Nd(OH)2Cl (1s monoclinic) was studied experimentally, and its unit cell equals b = 3.88 Å. As measured, MnFe2O3F (Fd-3m, spinel) is found to have a unit cell of a = 8.45 Å. SiC (P63mc, 2H) was studied experimentally, and its unit cell equals a = 3.09 Å, c = 5.04 Å. FeVO3 (R-3, ilmenite) was studied experimentally, and its unit cell equals a = 5.03 Å, c = 13.73 Å. As measured, Se3.3S4.7 (γ-sulphur type) is found to have a unit cell of a = 8.58 Å, b = 13.4 Å, c = 9.35 Å. As measured, Pb3Te0.5Ga3Si2.5O14 (trigonal) is found to have a unit cell of a = 8.37 Å, c = 5.07 Å. As measured, Ag6HgGeSe6 (γ, orthorhombic) is found to have a unit cell of a = 7.71 Å, b = 7.71 Å, c = 10.9 Å. As measured, Ta3O7F (orthorhombic, high-temperature modification) is found to have a unit cell of a = 16.69 Å, b = 3.94 Å, c = 8.91 Å.